Pt (cubic) | measured | density 21.4 g/cm³
TiO2 (anatase) | measured | density 3.8 g/cm³
Na2Fe2Al(PO4)3 (P21/c, wyllieite, natural mineral) | measured | density 3.601 g/cm³
Al2SiO5 (Pnma, sillimanite (fibrolite), given as specific gravity) | measured | density 3.25 g/cm³
Ag2S (acanthite, monoclinic) | measured | density 7.3 g/cm³
NaCl (80 K) | measured | density 2.212 g/cm³
Pb5(PO4)3Cl (pyromorphite, natural mineral, typical average) | measured | density 6.85 g/cm³
PuB4 (tetragonal, theoretical density from lattice) | measured | density 9.27 g/cm³
AgCl (160 K) | measured | density 5.647 g/cm³
LiYF4 (tetragonal, Nd-doped) | measured | density 3.99 g/cm³
Sb2O4 (cervantite) | measured | density 6.64 g/cm³
CaS2O3(H2O)6 | measured | density 1.873 g/cm³